formula	thermal conductivity (experimental) [W/(m K)]
HfO2 (978 K)	1.59
Sn24P19.3I4Br4 (Pm-3n, type-I clathrate, 300 K)	0.5
ZnS (hexagonal, 80 K)	155
Fe (polycrystal, Armco iron, commercial purity, 473 K)	61.5